Laboratory data

composition	Young's modulus (lab-measured) [GPa]
SiC (fibre)	412
Cd (in the basal plane)	81
W (Im-3m, A2)	402
(ZrO2)0.97(Y2O3)0.03 (ceramic, 3 mol% Y2O3, 298 K)	205
Ni (commercial purity, >99% Ni, 298 K)	210
Mo (Im-3m, polycrystal, bcc)	324
Nb2O5 (film, sputtered)	85
P (Cmce, black phosphorus, suspended thin exfoliated strips (phosphorene), along zigzag)	59
Ni (commercially pure, Nickel 200, 298 K)	204
Ti3Al (polycrystal, powder metallurgy, single-phase, Ti-15.2Al, 298 K)	147
BN (polycrystal, cubic)	794
Mg (hcp)	43
Al2O3 (FP alumina fibre, along fibre axis)	380
SiC (polycrystal, β, chemical vapor deposited)	461
WSe2 (monolayer)	259
Bi2Te2.7Se0.3 (polycrystal)	39
Au (fcc, 60% cold worked)	79
Ti (commercial purity, typical value)	114
Mo (from cubic elastic compliance, 1/s11, along [100])	380
Pd (commercial purity)	112
WC (298 K)	648
Si3N4 (ceramic, hot pressed, about 99% dense)	314
BeO (ceramic, 1273 K)	228
TiO2 (density 4250 kg/m3, read from graph)	284
Ge (298 K)	131
In (tetragonal, 293 K)	13
Mg (angle as printed, along 0°)	50
SrHfO3 (polycrystal, perovskite, 91% dense)	220
KPb2Cl5 (P21/c, E1, along axis 1, approximate)	30
Be (low reliability, 293 K)	290
Al (polycrystal, fcc, 99.6% Al, annealed or cold-rolled)	69
Ti0.7515Nb0.2085Sn0.0400 (Im-3m, polycrystal, β (bcc), composition converted from wt%)	62